composition, source, unit cell
"Cr2MgO4 (Fd-3m, spinel)", measured, a = 8.33 Å
"Cu3Au (Cu3Au I, 298 K)", measured, a = 3.749 Å
"NdTe2 (P4/nmm, Cu2Sb type)", measured, "a = 4.377 Å, c = 9.06 Å"
"CrOOH (β, InOOH type)", measured, "a = 4.861 Å, b = 4.292 Å, c = 2.96 Å"
Cs2AgBiBr6 (double perovskite), measured, a = 11.271 Å
"EuWO0.84N2.16 (Pm-3m, cubic perovskite)", measured, a = 3.947 Å
NaAl11O17 (β-Al2O3), measured, "a = 5.59 Å, c = 22.53 Å"
"Sc2O3 (Ia-3, cubic)", measured, a = 9.86 Å
AuSCl7, measured, "a = 10.66 Å, c = 7.76 Å"
"TlCoF3 (Pm-3m, cubic perovskite, 298 K)", measured, a = 4.116 Å
"LuH3 (hexagonal, H/M 2.9-3.0)", measured, c = 6.443 Å
"Na12K68Ca41(Al162Si500O1344)(H2O)705 (Im-3m, paulingite, natural, Rock Island Dam, slightly Ca-poor)", measured, a = 35.093 Å
"Al67Cr28.5Si4.5 (P63/m, λ, λ-Al4Mn type)", measured, "a = 28.4 Å, c = 12.4 Å"
"ScAlO3 (GdFeO3-type perovskite, ambient conditions)", measured, "a = 4.936 Å, b = 5.231 Å, c = 7.201 Å"
"Sr3Dy(PO4)3 (I-43d, powder, eulytite)", measured, a = 10.109 Å
"HoRu3B2 (P6/mmm, hexagonal CeCo3B2 type)", measured, a = 5.466 Å
"Pd0.9Pt0.1H0.38 (powder, β, fcc metal lattice, deuteride (H is deuterium), H content estimated from pressure-composition curve, 298 K)", measured, a = 3.982 Å
"LuFeCoO4 (R-3m, (1,1)-type)", measured, c = 25.31 Å
La2AlSi2O4N3 (tetragonal), measured, "a = 7.855 Å, c = 5.12 Å"
MnAl2(Si2O6)(OH)4 (carpholite), measured, "a = 13.718 Å, b = 20.216 Å, c = 5.132 Å"
Na5Er9F32 (orthorhombic), measured, "a = 5.514 Å, b = 38.99 Å, c = 7.798 Å"
"BaPd2 (Fd-3m, C15)", measured, a = 7.967 Å
"La2O3 (P-3m1, La2O3 type)", measured, "a = 3.95 Å, c = 6.15 Å"
KAsSe3(H2O), measured, "a = 21.891 Å, b = 5.853 Å, c = 11.369 Å"
"Ni3Al (gamma', fcc)", measured, a = 3.56 Å
"MoC (γ, hexagonal)", measured, a = 2.9 Å
Rb3ZnBr5, measured, "a = 9.079 Å, b = 10.496 Å, c = 13.443 Å"
K3Rb3Zn4Sn3Se13 (trigonal), measured, "a = 14.65 Å, c = 15.744 Å"
"In (tetragonal, 299 K)", measured, "a = 3.251 Å, c = 4.947 Å"
ZnBaNd2S5 (tetragonal), measured, "a = 7.839 Å, c = 13.613 Å"
"La0.16Y0.2Ca0.526Sr0.114MnO3 (polycrystal, orthorhombic)", measured, "a = 5.364 Å, b = 5.37 Å, c = 7.578 Å"
CaS5(CaS2O3)(Ca(OH)2)6(H2O)20 (bazhenovite), measured, "a = 8.45 Å, b = 17.47 Å, c = 8.24 Å"